Values from experiment

compound, source, static permittivity
"Bi4Ti3O12 (ceramic, bismuth layer (Aurivillius), free permittivity, approximate, 298 K)", experimental, 120
"LiNbO3 (clamped, congruent, 1.5 mol% ZrO2, along a, 298 K)", experimental, 62
"NaNO2 (small AC field, along a, 298 K)", experimental, 6
AlSb (298 K), experimental, 11
"Pr0.5Gd0.5TiNbO6 (ceramic, at microwave frequency)", experimental, 46
"Sr3ZnNb2O9 (ceramic, perovskite, 9.2 GHz)", experimental, 40
"MgF2 (at 0.1-40 MHz, in the basal plane)", experimental, 5.5
"BeO (ceramic, 99.5% pure substrate, density 2.88 g/cm3, at 1 MHz, 298 K)", experimental, 6
LiTaO3 (along X), experimental, 43
"ZnO (P63mc, wurtzite, clamped, in the basal plane)", experimental, 8.6
"ZnO (hexagonal, in the basal plane)", experimental, 9.3
"Bi2Ti3TeO12 (ceramic, microwave frequency)", experimental, 44
"Al2O3 (film, 8.5 nm ALD film on InGaAs, approximate value)", experimental, 8.4
"BaTiO3 (at 3 GHz, lossy (imaginary part 180), 299 K)", experimental, 600
"ZrO2 (film, solution-processed, annealed at 300 C)", experimental, 20
"Bi12GeO20 (eps11, clamped, 298 K)", experimental, 38
"BaTi4O9 (ceramic, orthorhombic, at microwave frequency)", experimental, 38
"SrLa4Ti5O17 (ceramic, microwave frequency, sintered at 1500 C, porosity not corrected)", experimental, 61
"PbZn0.3033Nb0.6067Ti0.09O3 (rhombohedral perovskite, constant stress (free), poled along [111], along [111], 298 K)", experimental, 4100
"SmCo0.5Ti0.5O3 (ceramic, microwave frequency)", experimental, 26
"BaTiO3 (along spontaneous polarisation, along c)", experimental, 140
"BaTiO3 (P4mm, tetragonal perovskite, along c, 298 K)", experimental, 168
"ZnO (film, clamped, eps33, sputtered on Si)", experimental, 11
"Ge (Fd-3m, diamond structure)", experimental, 16